AgTe3 has a gap of 0 eV. It is a metal.

The valence and conduction bands of GaTe are separated by around 1.66 eV.